Some typical values of the forbidden gap are 2.12 eV for CsZnErTe3, 1.63 eV for Cs2Hg6S7, 1.5 eV for Cs2TeI6, 2.49 eV for Cs2CdGe3Se8, 1.6 eV for Cs3Sb and 1.8 eV for Cs3BAs2.